## K3Na(CrO4)2 (hexagonal)
Measured results
density: 2.8 g/cm³

## Hg2P2Se6 (monoclinic, calculated from X-ray cell)
Measured results
density: 6.2 g/cm³

## CsI (cubic, 298 K)
Measured results
density: 4.5 g/cm³

## Y3Ga5O12
Measured results
density: 5.8 g/cm³